Reported measurements

## Ca(AlSi2O6)2(H2O)2 (at 589 nm, wairakite, least principal value)
Lab-measured results
refractive index: 1.5

## Al2PO4(OH)3 (at 589 nm, greatest principal value)
Lab-measured results
refractive index: 1.6